In the laboratory, HfO2 (monoclinic, along a, 301 to 970 K) shows a linear thermal expansion coefficient of 6.7 10⁻⁶/K.